Laboratory data

In the laboratory, Si (Fd-3m, diamond, single-crystal shear constant C', not a polycrystal average) shows a shear modulus of 52 GPa.
In the laboratory, Al (polycrystal, previously stretched wire) shows a shear modulus of 23.6 GPa.
In the laboratory, NaF (polycrystal, 298 K) shows a shear modulus of 31 GPa.
According to lab measurements, NbC (298 K) has a shear modulus of 214 GPa.
According to lab measurements, InSb (F-43m, zincblende, equals (C11-C12)/2) has a shear modulus of 15.1 GPa.
In the laboratory, Cu (along [111]) shows a shear modulus of 31 GPa.
According to lab measurements, PbI2 (P-3m1, CdI2 type, Hill average of single-crystal elastic constants, 298 K) has a shear modulus of 6.59 GPa.
In the laboratory, H2O (ice, hexagonal, Voigt-Reuss-Hill average, 257 K) shows a shear modulus of 3.48 GPa.
In the laboratory, Ti (α) shows a shear modulus of 45.6 GPa.
In the laboratory, TiNiSn (polycrystal, half-Heusler, isotropic polycrystal, printed as c44) shows a shear modulus of 67.5 GPa.
According to lab measurements, Pr has a shear modulus of 13.78 GPa.
According to lab measurements, Ti (hcp) has a shear modulus of 40 GPa.